Laboratory data

| composition | saturation moment per atom [μB], experimental |
|---|---|
| DyFe10Cr2 (I4/mmm, ThMn12 type, 293 K) | 0.77 |
| Fe84B16 (amorphous, 5 K) | 1.7 |
| Ba2Zn2Fe12O22 (Y-type hexaferrite, 0 K) | 0.48 |
| MnFe2O4 (Fd-3m, spinel, rapidly cooled from melting point, 4.2 K) | 0.65 |
| Fe3O4 (Fd-3m, spinel, approximate, from saturation magnetization) | 0.57 |
| Mn4N (Pm-3m, 0 K) | 0.24 |
| Fe3O4 (magnetite, spinel) | 0.6 |
| NdNiIn (Fe2P type, printed per rare-earth atom) | 0.53 |
| NdFe10Si2 (I4/mmm, ThMn12 type, 293 K) | 1.3 |
| Co (Fm-3m, fcc, bulk phase value) | 1.7 |
| CoCr2O4 (spinel) | 0.02 |
| GdCo12B6 (R-3m, at 5 T, 4.2 K) | 0.094 |